SrTiO3 (Nb-doped, with SrRuO3) | experimental | Schottky barrier for electrons 1.2 eV
Si (n-type, with Ag, 300 K) | experimental | Schottky barrier for electrons 0.63 eV
Si (with TiN) | experimental | Schottky barrier for electrons 0.49 eV
Ga2O3 (C2/m, film, (001) face, β, with Ni) | experimental | Schottky barrier for electrons 1.35 eV
Ge (n-type, highest reported value, with Cu, 300 K) | experimental | Schottky barrier for electrons 0.5 eV
Ga2O3 (C2/m, (010) face, β, inhomogeneous barrier, methods disagree, with Au, 300 K) | experimental | Schottky barrier for electrons 1.71 eV
In0.53Ga0.47As (n-type, in situ electrochemical metal deposition, with Pt) | experimental | Schottky barrier for electrons 0.5 eV
GaAs ((110) face, n-type, air-exposed cleaved surface, after 370 C anneal, with Cr, C-V) | experimental | Schottky barrier for electrons 0.88 eV
GaAs (n-type, with CoGa) | experimental | Schottky barrier for electrons 0.76 eV
Si (amorphous, film, undoped hydrogenated a-Si by hot-wire CVD, assumed mobility and density of states, ideality factor 1.70, with Pd) | experimental | Schottky barrier for electrons 0.94 eV
Ge ((100) face, n-type, no interlayer, with NiGe) | experimental | Schottky barrier for electrons 0.54 eV
GaAs (n-type, with Ag) | experimental | Schottky barrier for electrons 0.89 eV